Experimental results

formula	resistivity (measured) [μΩ cm]
Cd (291 K)	7.5